Experimental results

- Th3Ge2 (P4/mbm, Th3Si2 type): density (lab-measured) 10.54 g/cm³
- CuFe2O4 (spinel): density (lab-measured) 5.38 g/cm³
- KNa2B3Si12O30 (P6/mcc, poudretteite, measured specific gravity, natural crystal): density (lab-measured) 2.51 g/cm³
- U(PO4)(OH)(H2O) (P212121, lermontovite, calculated from X-ray cell): density (lab-measured) 3.94 g/cm³
- Fe3Al2(SiO4)3 (Ia-3d, almandite garnet): density (lab-measured) 4.25 g/cm³
- CuO (specific gravity at 60/60 F): density (lab-measured) 6.4 g/cm³
- KB5O8(H2O)4 (Aea2, santite): density (lab-measured) 1.735 g/cm³
- Ba(NO2)2(H2O) (hexagonal): density (lab-measured) 3.179 g/cm³
- CuSe (klockmannite, 298 K): density (lab-measured) 6.122 g/cm³
- Ca2NaH(SiO3)3 (P-1, pectolite, 298 K): density (lab-measured) 2.876 g/cm³
- B3Si (orthorhombic, 298 K): density (lab-measured) 2.47 g/cm³
- UAl3: density (lab-measured) 6.8 g/cm³
- Pb (solid at the melting point): density (lab-measured) 11 g/cm³
- FeO (298 K): density (lab-measured) 5.865 g/cm³
- U (Im-3m, γ, bcc, phase stable at 775-1133 C): density (lab-measured) 18.06 g/cm³
- Al2O3 (R-3c, corundum, natural gem material, typical value from specific gravity): density (lab-measured) 4 g/cm³